Measured properties

Experiment gives UO2(IO3)2 (288 to 298 K) a density of 5.2 g/cm³.

Experiment gives Nd0.556Mg0.67Al10.33O17 (β''-Al2O3) a density of 3.537 g/cm³.

Experiment gives NbCl5 (given as specific gravity) a density of 2.75 g/cm³.

Experiments find that Dy (hcp, 297 K) has a density of 8.551 g/cm³.

Experiment gives Zn (rolled, from specific gravity) a density of 7.19 g/cm³.

Experiments find that (UO2)8O2(OH)12(H2O)12 (schoepite, from X-ray cell) has a density of 4.886 g/cm³.

Experiment gives Se (P3121, trigonal) a density of 4.81 g/cm³.

Experiments find that Ca4Mn3Si8O20(OH)6(H2O)2 (orlymanite, calculated from X-ray cell) has a density of 2.93 g/cm³.

Experiments find that Fe2O3 (R-3c, hematite, specific gravity of mineral) has a density of 5.3 g/cm³.

Experiment gives Sr1.312Pb0.688GeSe4 (orthorhombic, calculated from X-ray cell) a density of 5.39 g/cm³.

Experiment gives Ti5P3 a density of 4.82 g/cm³.

Experiments find that Na3AlF6 (solid at melting point, 1283 K) has a density of 2.62 g/cm³.

Experiments find that CaTiO3 (298 K) has a density of 3.98 g/cm³.

Experiments find that Cr4B (orthorhombic) has a density of 6.28 g/cm³.

Experiments find that La4Ge3S12 (rhombohedral, X-ray density, 200 K) has a density of 4.372 g/cm³.

Experiment gives NaSi2 (tetragonal) a density of 1.32 g/cm³.

Experiments find that CaAl2Si2O8 (anorthite, from specific gravity) has a density of 2.76 g/cm³.

Experiments find that Mn27Si47 (P-4n2, tetragonal Mn27Si47 type) has a density of 5.164 g/cm³.

Experiments find that Na0.5Pb1.75GeSe4 (cubic, X-ray density, 173 K) has a density of 6.427 g/cm³.

Experiments find that Ca3Al2N4 (monoclinic, first polymorph, calculated from X-ray cell) has a density of 3.097 g/cm³.

Experiments find that Na0.47Ca0.53Al1.53Si2.47O8 (labradorite) has a density of 2.68 g/cm³.

Experiments find that VC (given as specific gravity) has a density of 5.8 g/cm³.

Experiment gives SiO2 (amorphous, glass, water-free reference density) a density of 2.2 g/cm³.

Experiment gives UAl4 (theoretical density) a density of 6.2 g/cm³.